Laboratory data

## Ba8Al15Si31 (298 K)
Experimental results
thermal conductivity: 2.2 W/(m K)

## Cu (973 K)
Experimental results
thermal conductivity: 350 W/(m K)

## SiC (6H, 300 K)
Experimental results
thermal conductivity: 387 W/(m K)

## UO2 (uraninite, cubic, 773 K)
Experimental results
thermal conductivity: 5.1 W/(m K)

## NaCl (rock salt, pressed at 8000 atm, 273 K)
Experimental results
thermal conductivity: 6.3 W/(m K)

## Er (300 K)
Experimental results
thermal conductivity: 14 W/(m K)

## Ag (293 K)
Experimental results
thermal conductivity: 407 W/(m K)

## HfNiSn (F-43m, half-Heusler, 298 K)
Experimental results
thermal conductivity: 6.7 W/(m K)

## SiC (8e+15 carriers per cm³, 6H, n-type, in the basal plane, 293 K)
Experimental results
thermal conductivity: 387 W/(m K)

## Na2S2O3(H2O)5
Experimental results
thermal conductivity: 1.2 W/(m K)

## ZrSiO4 (I41/amd, ceramic, zircon, 373 K)
Experimental results
thermal conductivity: 6.1 W/(m K)

## Ag (typical value, moderate temperatures)
Experimental results
thermal conductivity: 415 W/(m K)

## W (commercially pure, 298 K)
Experimental results
thermal conductivity: 155 W/(m K)

## Ru (P63/mmc, hcp, 293 K)
Experimental results
thermal conductivity: 105 W/(m K)

## Sb (373 K)
Experimental results
thermal conductivity: 21 W/(m K)

## Ir (Fm-3m, fcc, 300 K)
Experimental results
thermal conductivity: 147 W/(m K)

## SiC (ceramic, pressureless sintered, 3.14 g/cm3)
Experimental results
thermal conductivity: 50 W/(m K)

## Cr (573 K)
Experimental results
thermal conductivity: 82 W/(m K)

## B4.3C (298 K)
Experimental results
thermal conductivity: 35 W/(m K)

## Mo (100 K)
Experimental results
thermal conductivity: 179 W/(m K)

## Ti (273 K)
Experimental results
thermal conductivity: 22 W/(m K)

## KGd(WO4)2 (C2/c, undoped, along p)
Experimental results
thermal conductivity: 2.5 W/(m K)

## GaAs (lattice part)
Experimental results
thermal conductivity: 52 W/(m K)

## HfO2
Experimental results
thermal conductivity: 1.7 W/(m K)

## Be (P63/mmc, hcp, 373 K)
Experimental results
thermal conductivity: 169 W/(m K)

## CuCl
Experimental results
thermal conductivity: 0.84 W/(m K)

## PbS (1.5e+17 carriers per cm³, natural sample, carriers at 300 K, 300 K)
Experimental results
thermal conductivity: 2.6 W/(m K)

## Zn (pure, 573 K)
Experimental results
thermal conductivity: 100 W/(m K)

## Si3N4 (ceramic, commercial hot-pressed (HP Silicon Nitride), nil porosity, 323 K)
Experimental results
thermal conductivity: 25 W/(m K)

## Rh (200 K)
Experimental results
thermal conductivity: 154 W/(m K)

## AlN (ceramic, sintered with 1.0 wt% Y2O3, 298 K)
Experimental results
thermal conductivity: 240 W/(m K)

## Al2O3 (sample density 3890 kg/m3, 300 K)
Experimental results
thermal conductivity: 36 W/(m K)